Experimental results

compound, source, defect level below the conduction band [meV]
"PbTe (deep impurity level, approximate value, for V)", measured, 20
"Si (donor, for Bi)", measured, 70.47
"Ge (shallow single donor, for Li, 4 K)", measured, 10.02
"Si (substitutional double donor, neutral state D0 (0/+), for Se)", measured, 307